Laboratory data

CoSb3 (approximate, 300 K) by measurement -> thermal conductivity 10 W/(m K)